Laboratory data

compound, source, linear thermal expansion coefficient [10⁻⁶/K]
CaAl4O7 (1673 K), measured, 4.4
"HfO2 (ceramic, monoclinic, mean up to the upper temperature)", measured, 6.4
"Fe3C (along b, 86 to 303 K)", measured, 1.4
"Nd (averaged over directions, 1100 K)", measured, 13.4